Reported measurements

- NaBr: heat capacity (measured) 52 J/(mol K)
- ZrSiO4 (I41/amd, zircon, 298 K): heat capacity (measured) 98 J/(mol K)